Q: What refractive index has been measured for MnF2 (at 435 nm, along c, 300 K)?
A: 1.5.

Q: What refractive index has been measured for Ca3Fe4(OH)6(H2O)3(AsO4)4 (C2/c, at 589 nm, arseniosiderite, least principal value)?
A: 1.8.